Values from experiment

Researchers measured CeCo4B (P6/mmm, CeCo4B type, 4.2 K) and found that its saturation moment per atom is 0.183 μB.
When Fe0.40Ni0.40B0.20 (amorphous, low temperature) is measured, the saturation moment per atom is 0.9 μB.
When Cr0.15Ni0.7Fe2.15O4 (Fd-3m, spinel, 10 K) is measured, the saturation moment per atom is 0.3389 μB.
Researchers measured Fe2O3 (maghemite (γ), 0 K) and found that its saturation moment per atom is 0.472 μB.
Researchers measured GdFe3 (R-3m, PuNi3 type) and found that its saturation moment per atom is 0.4 μB.
When Fe0.7Co0.3 (approximate, slightly below this value; approximate composition) is measured, the saturation moment per atom is 2.5 μB.
When Zn0.95Sc0.05O (film) is measured, the saturation moment per atom is 0.0075 μB.
When La0.95Ca0.05MnO3 (R-3c, rhombohedral perovskite, 10 K) is measured, the saturation moment per atom is 0.2194 μB.
When Zn0.95V0.05O (film, PLD film on sapphire, grown at 280-400 C in 1e-9 Torr oxygen) is measured, the saturation moment per atom is 0.013 μB.
When Co2MnSi (Heusler) is measured, the saturation moment per atom is 1.23 μB.
Researchers measured Y3Fe5O12 and found that its saturation moment per atom is 0.235 μB.
Researchers measured Lu2Co17 (4.2 K) and found that its saturation moment per atom is 1.44 μB.
Researchers measured Li0.5Fe2.5O4 (spinel, 0 K) and found that its saturation moment per atom is 0.353 μB.
When SmNi4B is measured, the saturation moment per atom is 0.0533 μB.
When Co (from saturation magnetization) is measured, the saturation moment per atom is 1.72 μB.
Researchers measured PrFe10SiC0.5 (spontaneous magnetization, 4.2 K) and found that its saturation moment per atom is 1.37 μB.
When Y2Fe14BH4.5 (77 K) is measured, the saturation moment per atom is 1.5 μB.
When GdCo2 (Fd-3m, C15 cubic Laves) is measured, the saturation moment per atom is 1.63 μB.
When NiFe2O4 (spinel) is measured, the saturation moment per atom is 0.343 μB.
When Ba5Co2Ti3Fe12O31 (18H) is measured, the saturation moment per atom is 0.181 μB.
When PbFe12O19 (P63/mmc, magnetoplumbite, net moment per formula unit at room temperature, 298 K) is measured, the saturation moment per atom is 0.444 μB.
When TbCo2Fe2B is measured, the saturation moment per atom is 0.483 μB.
When Fe2.625Cr0.375Al0.5Si0.5 (powder, total moment from refined site moments, 10 K) is measured, the saturation moment per atom is 0.875 μB.
When Co (monolayer, fcc, 1 ML film between Ag layers, 5 K) is measured, the saturation moment per atom is 2.15 μB.